Laboratory data

Experiments find that TiMn2 (P63/mmc, MgZn2 type (C14)) has a unit cell of a = 4.81 Å, c = 7.88 Å.
Experiment gives Sr0.5Ba0.5Nb2O6 (film, film on Nb-doped SrTiO3 (001)) a unit cell of c = 3.954 Å.
Experiments find that In(SCN)3 (cubic) has a unit cell of a = 12 Å.
Experiments find that CaSnSiO5 (malayaite, monoclinic setting with a > c) has a unit cell of a = 7.173 Å, b = 8.876 Å, c = 6.688 Å.
Experiment gives PrCoO3 (Pm-3m, cubic) a unit cell of a = 3.78 Å.
Experiments find that AlB2 (AlB2 type) has a unit cell of a = 3 Å, c = 3.24 Å.
Experiments find that Ca5(PO4)3F (P63/m, fluorapatite, natural sedimentary apatite, near-fluorapatite composition) has a unit cell of c = 6.886 Å.
Experiment gives NdCo10Fe2B6 (R-3m, SrNi12B6 type) a unit cell of a = 9.506 Å, c = 7.484 Å.
Experiments find that Ca9.74P6O26.08H2.08 (hydroxyapatite) has a unit cell of a = 9.415 Å, c = 6.879 Å.
Experiments find that CuZn2(AsO4)2 (stranskiite) has a unit cell of a = 5.073 Å, b = 6.669 Å, c = 5.267 Å.
Experiment gives Zr6FeAl2 (P6322) a unit cell of a = 7.94 Å, c = 3.32 Å.
Experiments find that ReO3 (Pm-3m, ReO3 type) has a unit cell of a = 3.751 Å.
Experiment gives P (violet phosphorus (Hittorf's, monoclinic, P2/n)) a unit cell of a = 9.21 Å, b = 9.128 Å, c = 21.893 Å.
Experiment gives Na2Fe5Si8O22(OH)2 (crocidolite, natural mineral, some Mg) a unit cell of a = 9.75 Å, b = 18 Å, c = 5.3 Å.
Experiments find that ZrB2 (hexagonal) has a unit cell of a = 3.156 Å, c = 3.537 Å.
Experiments find that LaTl3 (A3) has a unit cell of a = 3.46 Å, c = 5.53 Å.